Q: What refractive index has been measured for CaCuVO4(OH) (P212121, at 589 nm, calciovolborthite, greatest principal value)?
A: 2.09.

Task: give the experimental result for KBO2 (at 589 nm, hexagonal, along c).
Answer: refractive index 1.45

Task: give the experimental result for TeO2 (amorphous, at 589 nm).
Answer: refractive index 2.2

Task: give the experimental result for CaSrV2O6(OH)2(H2O)3 (at 589 nm, delrioite, middle principal value).
Answer: refractive index 1.834